Energy gap
- CdGaInS4: 2.58 eV
- Cd3Mg: 0 eV